Another example is SrCdSiS4, with a gap of 3.61 eV.

Consider La3Ge2S8I, which has a gap of around 3.1 eV.